## Nb3Ge (Pm-3n, A-15, stabilized by traces of oxygen or aluminium)
Experimental results
superconducting temperature: 23 K

## Nb72Ir28 (Pm-3n, A15)
Experimental results
superconducting temperature: 3.2 K